Values from experiment

formula, source, Poisson's ratio
"C (Fd-3m, diamond, CVD)", measured, 0.07
"Fe75B25 (amorphous, 293 K)", measured, 0.32
"SiO2 (amorphous, vitreous silica, under 100 ppm water, 873 K)", measured, 0.182
"SiO2 (amorphous, quartz fibre)", measured, 0.17
"Fe (α, -S12/S11, from single-crystal elastic constants, along [100], 298 K)", measured, 0.36
Pt (298 K), measured, 0.36
"Cu (polycrystal, oxygen-free copper, 298 K)", measured, 0.343
"Cu (sheet, grade M-1)", measured, 0.336